Laboratory data

Experiments find that Cr (at 1590 nm) has a reflectance of 68 %.